Experimental results

CuIn5S8 (film, layer in solar cell, quantum efficiency cutoff) | measured | band gap 1.31 eV
GaInP2 (varies with MOCVD growth conditions) | measured | band gap 1.9 eV
ZnS (F-43m, zincblende, direct) | measured | band gap 3.77 eV
Cu3SbS4 (298 K) | measured | band gap 0.74 eV
CuBr (F-43m, zincblende) | measured | band gap 2.98 eV
Te (film, trigonal, polycrystalline film, photoconductivity) | measured | band gap 0.35 eV
Al3Pb2F3(Te6F2O16) (tetragonal) | measured | band gap 4.1 eV
GaAs (direct, at the zone centre) | measured | band gap 1.42 eV